Experimental results

formula & method & density [g/cm³] \\
\hline
Se (amorphous, approximate) & experiment & 4.3 \\